Values from experiment

## TlNO3 (298 K)
Experimental results
density: 5.8 g/cm³

## U (beta, A21, high-temperature phase, stable 640-760 C)
Experimental results
density: 18.11 g/cm³

## ZrB12 (cubic)
Experimental results
density: 3.65 g/cm³

## As (hexagonal)
Experimental results
density: 5.7 g/cm³

## Tl (hexagonal, 293 K)
Experimental results
density: 11.87 g/cm³

## W0.97Re0.03 (3 wt% Re, undoped)
Experimental results
density: 19.4 g/cm³

## CoB (291 K)
Experimental results
density: 7.25 g/cm³

## CaCO3 (Pnma, aragonite, specific gravity)
Experimental results
density: 2.93 g/cm³

## Al2O3 (R-3c, ceramic, α, ~99% pure)
Experimental results
density: 3.98 g/cm³

## Hg3O2Cl2 (monoclinic, black form)
Experimental results
density: 8.53 g/cm³

## DyFeO3 (Pnma, X-ray density)
Experimental results
density: 7.816 g/cm³

## CuAl6(PO4)4(OH)8(H2O)4 (P-1, turquois, 298 K)
Experimental results
density: 2.927 g/cm³

## C (diamond, 298 K)
Experimental results
density: 3.5 g/cm³

## BaZn2Sn2 (P4/nmm, CaBe2Ge2 type)
Experimental results
density: 6.63 g/cm³

## Na2Sn (298 K)
Experimental results
density: 3.111 g/cm³

## Au (cubic, 296.5 K)
Experimental results
density: 19.283 g/cm³